Values from experiment

Measurements on Ti5Si3 (hexagonal, theoretical density) yield a density of 4.3 g/cm³.

Measurements on Ni (approximate value) yield a density of 8.9 g/cm³.

By experiment, one obtains for SnO2 (P42/mnm, cassiterite, printed as specific gravity) a density of 7 g/cm³.

By experiment, one obtains for Y3Al5O12 (Ia-3d, ceramic, garnet, Nd-doped laser ceramic) a density of 4.5 g/cm³.

Measurements on Ba(UO2)6O4(OH)6(H2O)8 (billietite) yield a density of 5.3 g/cm³.

Measurements on K2ZrF6 (293 K) yield a density of 3.6 g/cm³.

By experiment, one obtains for NdSF (P4/nmm, tetragonal PbFCl type) a density of 6.2 g/cm³.

By experiment, one obtains for Kr (solid) a density of 2.8 g/cm³.

By experiment, one obtains for Cs2PtCl6 a density of 4.2 g/cm³.

Measurements on UMo5O12(OH)10 (mourite) yield a density of 4.2 g/cm³.

Measurements on Ca2P2O7(H2O)2 (P-1, triclinic) yield a density of 2.5 g/cm³.

By experiment, one obtains for Tb2Mo7O24(H2O)8 a density of 3.7 g/cm³.

By experiment, one obtains for Sb (gray, hexagonal) a density of 6.7 g/cm³.

By experiment, one obtains for Dy2SiO4Se a density of 7.2 g/cm³.

By experiment, one obtains for Mn4Si7 (P-4c2, tetragonal Mn4Si7 type) a density of 5.2 g/cm³.

By experiment, one obtains for Sb a density of 6.7 g/cm³.

Measurements on CoAs3 (skutterudite) yield a density of 6.8 g/cm³.

By experiment, one obtains for Ca2B6O11(H2O)7 (P-1, meyerhofferite, calculated from X-ray cell) a density of 2.1 g/cm³.

Measurements on Fe2TiO5 (pseudobrookite) yield a density of 4.4 g/cm³.

Measurements on N2O5 (hexagonal, 291 K) yield a density of 2 g/cm³.

Measurements on Rh (printed as specific gravity) yield a density of 12 g/cm³.

By experiment, one obtains for RuO2 (P42/mnm, rutile) a density of 7 g/cm³.

By experiment, one obtains for Bi12SiO20 (I23, sillenite) a density of 9.3 g/cm³.

Measurements on Be3Al2Si6O18 (P6/mcc, beryl, natural emerald (Brumado, Brazil), Cr-bearing) yield a density of 2.7 g/cm³.

By experiment, one obtains for Cu3(CO3)2(OH)2 (azurite, printed as specific gravity) a density of 3.8 g/cm³.

By experiment, one obtains for PbFe2(VO4)2(OH)2 (P-1, mounanaite, from X-ray cell) a density of 4.9 g/cm³.

Measurements on SiC (synthetic, 298 K) yield a density of 3.2 g/cm³.

By experiment, one obtains for Na2HPO4 (nahpolite) a density of 2.6 g/cm³.

By experiment, one obtains for Mn (I4/mmm, γ, 293 K) a density of 7.2 g/cm³.

Measurements on Cr3Si (Pm-3n, A15) yield a density of 6.5 g/cm³.

By experiment, one obtains for PdP2 (C2/c, monoclinic, X-ray density) a density of 5.6 g/cm³.

Measurements on Li2TiO3 yield a density of 3.4 g/cm³.